## Sm (rhombohedral, 300 K)
Experimental results
Young's modulus: 50 GPa

## Sn (indentation modulus)
Experimental results
Young's modulus: 43 GPa

## Sc (low reliability, 296 K)
Experimental results
Young's modulus: 76 GPa

## C (Fd-3m, film, diamond, ultrananocrystalline film, low density, softened by grain boundaries)
Experimental results
Young's modulus: 463 GPa

## Fe
Experimental results
Young's modulus: 199 GPa

## Si3N4 (amorphous, film, PECVD film, approximate value)
Experimental results
Young's modulus: 200 GPa

## Be (298 K)
Experimental results
Young's modulus: 295 GPa

## Nb (298 K)
Experimental results
Young's modulus: 97 GPa

## B (fibre)
Experimental results
Young's modulus: 380 GPa

## Fe82B18 (amorphous, in 100 Oe field, stress relieved at 620 K, 298 K)
Experimental results
Young's modulus: 160 GPa

## SiO2 (amorphous, 298 K)
Experimental results
Young's modulus: 76 GPa

## BaF2 (polycrystal, cubic, 293 K)
Experimental results
Young's modulus: 65 GPa